Reported measurements

formula & method & unit cell \\
\hline
La1.85Sr0.15Cu0.925Zn0.075O4 (powder, tetragonal) & experiment & a = 3.78 Å, c = 13.2 Å \\
CdSe & experiment & a = 4.3 Å \\
Li (293 K) & experiment & a = 3.51 Å \\
LuBO3 (P63/mmc, H-LuBO3 (vaterite-type)) & experiment & a = 3.73 Å, c = 8.72 Å \\